AgFe2S3 (argentopyrite) by measurement -> unit cell a = 6.64 Å, b = 11.46 Å, c = 6.45 Å
SrPuF6 (LaF3 type, prepared from aqueous solution) by measurement -> unit cell a = 7.06 Å, c = 7.24 Å
Na3K6GaSb4 (hexagonal) by measurement -> unit cell a = 10.22 Å, c = 10.59 Å
Mg2Ni (Ca) by measurement -> unit cell a = 5.21 Å, c = 13.24 Å
K2AgBi(NO2)6 (J2_1 or related cubic structure) by measurement -> unit cell a = 10.97 Å
Cs3Bi2Cl9 (orthorhombic room-temperature phase) by measurement -> unit cell a = 18.68 Å, b = 7.64 Å, c = 13.23 Å
Nd4InSbSe9 (tetragonal) by measurement -> unit cell a = 10.48 Å, c = 29.04 Å
Ca9(PO4)6(H2O)2 (P63/m, apatite) by measurement -> unit cell a = 9.25 Å, c = 6.88 Å
LuOs2 (P63/mmc, MgZn2 type (C14)) by measurement -> unit cell a = 5.26 Å, c = 8.67 Å
Fe0.9Cu0.1NbO4 (polycrystal, monoclinic, nominal composition, 298 K) by measurement -> unit cell a = 4.65 Å, b = 5.62 Å, c = 5 Å
Fe6(OH)12SO4(H2O)8 (green rust 2 (GR2)) by measurement -> unit cell a = 5.52 Å, c = 11.01 Å
TbCu4Ag (F-43m, powder, AuBe5 type) by measurement -> unit cell a = 7.15 Å
VB (CrB type) by measurement -> unit cell c = 2.97 Å
GdFe10Si2 (I4/mmm, ThMn12 type) by measurement -> unit cell a = 8.44 Å, c = 4.76 Å
Cu2Y2O5 (powder, orthorhombic indexing, axis b') by measurement -> unit cell b = 10.8 Å
AgGaGe5Se12 (orthorhombic γ-phase) by measurement -> unit cell a = 12.32 Å
ThMo6S8 (R-3, rhombohedral, hexagonal axes) by measurement -> unit cell a = 9.05 Å, c = 11.37 Å
ZrSe2 (P-3m1, C6, Zr-rich Zr1+xSe2, 298 K) by measurement -> unit cell a = 3.76 Å, c = 6.15 Å
NH4FeF4 by measurement -> unit cell a = 7.56 Å
HfC0.97 (83 K) by measurement -> unit cell a = 4.64 Å
Co(NO3)2(H2O)6 by measurement -> unit cell a = 15.09 Å, b = 6.12 Å, c = 12.69 Å
LaCo0.75W0.25O3 (orthorhombic) by measurement -> unit cell a = 5.59 Å, b = 5.63 Å, c = 7.98 Å
CuS (P63/mmc, covellite) by measurement -> unit cell a = 3.8 Å, c = 16.36 Å
CaAl2Si6O16(H2O)5 (goosecreekite) by measurement -> unit cell a = 7.4 Å, b = 17.44 Å, c = 7.29 Å